[lab-measured] Ni (298 K): resistivity = 7.25 μΩ cm
[lab-measured] K (residual resistivity subtracted, 295 K): resistivity = 7.19 μΩ cm
[lab-measured] Rh (300 K): resistivity = 5.01 μΩ cm
[lab-measured] Bi (in the basal plane, 273 K): resistivity = 99 μΩ cm
[lab-measured] Ti2AlN (211 MAX phase, sample b, residual resistivity ratio 2.8, 300 K): resistivity = 34.3 μΩ cm
[lab-measured] Mo (295 K): resistivity = 5.3 μΩ cm
[lab-measured] NiTi (martensite): resistivity = 76 μΩ cm
[lab-measured] LaSi2 (I41/amd, tetragonal, ThSi2 type): resistivity = 273 μΩ cm
[lab-measured] Fe0.730Si0.163Al0.107 (Sendust): resistivity = 80 μΩ cm
[lab-measured] Au (film, lowest reported thin-film value, 295 K): resistivity = 2.2 μΩ cm
[lab-measured] CoSi2 (film, co-sputtered alloy film, sintered at 900 C, 300 K): resistivity = 25 μΩ cm
[lab-measured] Ag (fcc, electrical conductivity): resistivity = 1.64 μΩ cm
[lab-measured] Fe (99.98% Fe, hydrogen purified): resistivity = 10 μΩ cm
[lab-measured] Rh (293 K): resistivity = 4.78 μΩ cm
[lab-measured] Ni0.49Fe0.51: resistivity = 40 μΩ cm
[lab-measured] Pt0.552Rh0.448 (293 K): resistivity = 19 μΩ cm
[lab-measured] Pt (conductivity, rounded to integer): resistivity = 10 μΩ cm
[lab-measured] Ni (300 K): resistivity = 7.003 μΩ cm
[lab-measured] LuGa3 (300 K): resistivity = 11.2 μΩ cm
[lab-measured] In (at 0.90 of melting temperature): resistivity = 13.6 μΩ cm
[lab-measured] Ir (Fm-3m, fcc, 293 K): resistivity = 5.11 μΩ cm
[lab-measured] Al (fcc, 298 K): resistivity = 2.83 μΩ cm
[lab-measured] Co (near room temperature, 298 K): resistivity = 6.24 μΩ cm
[lab-measured] Ru (300 K): resistivity = 7.58 μΩ cm
[lab-measured] Tc (P63/mmc, hcp, 298 K): resistivity = 20 μΩ cm
[lab-measured] Np (α, value at 300 K minus value at 4 K, 300 K): resistivity = 123 μΩ cm
[lab-measured] Ti (P63/mmc, polycrystal, hcp, 99.92 wt% pure, arc-melted, no heat treatment, 273 K): resistivity = 42.2 μΩ cm
[lab-measured] Al (commercial purity, 298 K): resistivity = 2.9 μΩ cm
[lab-measured] Pt (Fm-3m, fcc): resistivity = 9.814 μΩ cm
[lab-measured] Cu (1200 K): resistivity = 8.62 μΩ cm
[lab-measured] Pt0.779Rh0.221: resistivity = 19.6 μΩ cm
[lab-measured] Zr65Nb20Si15 (amorphous): resistivity = 210 μΩ cm